LaPt5
Bandgap: 0 eV

NaLa(WO4)2
Bandgap: 4.07 eV